Bandgap
- Mg3P2: 1.6 eV
- YPO4: 8.1 eV
- OsZrP: 0 eV
- CdP4: 1.0 eV